Reported measurements

Task: give the experimental result for SbI3(S8)3 (R3m).
Answer: band gap 2.5 eV

Q: What band gap has been measured for Si (amorphous, film)?
A: 1.7 eV.

Q: What band gap has been measured for CdSe (approximate)?
A: 1.7 eV.

Q: What band gap has been measured for AlN (P63mc, wurtzite, direct, 4 K)?
A: 6.0 eV.

Q: What band gap has been measured for In0.79Ga0.21As0.46P0.54 (film, p-type absorber layer in solar cell, grown at 550 C; composition estimated from XRD and EL peak, electroluminescence)?
A: 1.0 eV.

Q: What band gap has been measured for Cd0.65Be0.35Se (direct)?
A: 2.5 eV.

Q: What band gap has been measured for Cu2O (from conductivity slope or optical absorption edge, not stated which, 298 K)?
A: 2.1 eV.

Task: give the experimental result for InAs (300 K).
Answer: band gap 0.3 eV

Q: What band gap has been measured for TiO2 (brookite)?
A: 3.0 eV.

Task: give the experimental result for GaAs (linear extrapolation to 0 K from high-temperature intrinsic carrier concentration, Hall coefficient and conductivity, 0 K).
Answer: band gap 1.5 eV

Q: What band gap has been measured for InAs (direct, 300 K)?
A: 0.4 eV.

Q: What band gap has been measured for Cu2O (direct, 4.2 K)?
A: 2.2 eV.

Task: give the experimental result for Si (minimum energy to create an electron-hole pair).
Answer: band gap 1.1 eV

Q: What band gap has been measured for KBr (direct)?
A: 7.4 eV.

Q: What band gap has been measured for CdS (P63mc, wurtzite, at Γ)?
A: 2.4 eV.

Q: What band gap has been measured for CdSe (F-43m, sphalerite, direct, 300 K)?
A: 1.7 eV.